Experimental results

CuInSe2 (in the basal plane) by measurement -> electronic permittivity 9.5
Al2O3 (square of refractive index) by measurement -> electronic permittivity 3.1